Laboratory data

By experiment, one obtains for SnS (along b, 298 K) a static permittivity of 48. By experiment, one obtains for CdS (300 K) a static permittivity of 8.9. By experiment, one obtains for CdS (P63mc, wurtzite, along c) a static permittivity of 8.7. Measurements on InP (cubic, constant stress) yield a static permittivity of 12.35.